Measured properties

By experiment, one obtains for CoSb2 (P21/c, arsenopyrite type, anion-anion bond, for Sb-Sb, 298 K) a bond length of 2.857 Å.